Measured properties

In the laboratory, Si3N4 (ceramic, projectile ball material) shows a Young's modulus of 320 GPa.